SbSI (ceramic, hot-pressed) was studied experimentally, and its piezoelectric coefficient d15 equals -60 pC/N. As measured, CdS (hexagonal 6mm, 298 K) is found to have a piezoelectric coefficient d15 of -13.98 pC/N. NaNO2 (orthorhombic) was studied experimentally, and its piezoelectric coefficient d15 equals 9.3 pC/N. As measured, Bi2ZnB2O7 (orthorhombic, 298 K) is found to have a piezoelectric coefficient d15 of 1.4 pC/N. CdS (hexagonal (6mm)) was studied experimentally, and its piezoelectric coefficient d15 equals -14 pC/N. As measured, BaTiO3 is found to have a piezoelectric coefficient d15 of 242 pC/N. PbZn0.3067Nb0.6133Ti0.08O3 (PZN-8%PT, domain-engineered crystal) was studied experimentally, and its piezoelectric coefficient d15 equals 159 pC/N. BaTiO3 (ceramic, poled, typical value) was studied experimentally, and its piezoelectric coefficient d15 equals 260 pC/N. Na0.5K0.5NbO3 was studied experimentally, and its piezoelectric coefficient d15 equals 306 pC/N. As measured, BaTiO3 (ceramic) is found to have a piezoelectric coefficient d15 of 283 pC/N. As measured, K0.47Na0.53NbO3 ([001]C-poled) is found to have a piezoelectric coefficient d15 of 60 pC/N. Pb(Ti0.48Zr0.52)O3 (ceramic, poled) was studied experimentally, and its piezoelectric coefficient d15 equals 494 pC/N. As measured, Li2B4O7 is found to have a piezoelectric coefficient d15 of 8.07 pC/N. As measured, LiGaO2 is found to have a piezoelectric coefficient d15 of 5.9 pC/N. CdS (6mm, 298 K) was studied experimentally, and its piezoelectric coefficient d15 equals -13.98 pC/N. As measured, PbTiO3 (tetragonal perovskite, 298 K) is found to have a piezoelectric coefficient d15 of 65 pC/N. LiH3(SeO3)2 was studied experimentally, and its piezoelectric coefficient d15 equals -46.6 pC/N. As measured, LiTaO3 (trigonal (3m)) is found to have a piezoelectric coefficient d15 of 26 pC/N. As measured, KLiSO4 is found to have a piezoelectric coefficient d15 of 0.9 pC/N. As measured, LiNbO3 is found to have a piezoelectric coefficient d15 of 70 pC/N. As measured, PbZr0.52Ti0.48O3 (ceramic, polarized ceramic) is found to have a piezoelectric coefficient d15 of 494 pC/N. BaTiO3 (298 K) was studied experimentally, and its piezoelectric coefficient d15 equals 392.3 pC/N.